Experimental results

According to lab measurements, SbTaO4 (at 589 nm, stibiotantalite) has a birefringence of 0.08.
In the laboratory, TiO2 (P42/mnm, rutile) shows a birefringence of 0.285.
In the laboratory, Be3Al2Si6O18 (beryl, aquamarine and emerald) shows a birefringence of 0.006.
In the laboratory, BaTiSi3O9 (P-6c2, benitoite, natural mineral) shows a birefringence of 0.047.
According to lab measurements, Ca2Mg5Si8O22(OH)2 (tremolite) has a birefringence of 0.027.
According to lab measurements, Mg5(SiO4)2F2 (chondrodite) has a birefringence of 0.03.
According to lab measurements, ZnO (at 589 nm, hexagonal) has a birefringence of 0.016.
According to lab measurements, PbCO3 (at 589 nm, cerussite) has a birefringence of 0.276.
According to lab measurements, BaB2O4 (at 266 nm, α) has a birefringence of 0.15.
In the laboratory, NaAlSi2O6 (at 589 nm, jadeite) shows a birefringence of 0.02.
In the laboratory, CaC2 (orthorhombic) shows a birefringence of 0.05.
In the laboratory, Pb2As2O5 (P21/c, at 589 nm, paulmooreite) shows a birefringence of 0.11.
In the laboratory, SnO2 (P42/mnm, at 589 nm, rutile, approximate, stated for 500-650 nm) shows a birefringence of 0.1.
In the laboratory, Ca(BF4)2 (at 589 nm) shows a birefringence of 0.002.
According to lab measurements, Na4AlBeSi4O12Cl (at 589 nm, tugtupite) has a birefringence of 0.006.
In the laboratory, Al2O3 (corundum, approximate) shows a birefringence of 0.009.